Pt (fcc) was studied experimentally, and its vacancy formation energy equals 1.4 eV. Al (fcc) was studied experimentally, and its vacancy formation energy equals 0.66 eV. Cu was studied experimentally, and its vacancy formation energy equals 1.2 eV. Ag0.781Zn0.219 (α, effective formation enthalpy, trapping model) was studied experimentally, and its vacancy formation energy equals 1 eV.